[measured] K3Mn(CN)6 (P21/c, MDO2 monoclinic, Mn-C(1), longest of three, for Mn-C): bond length = 2.028 Å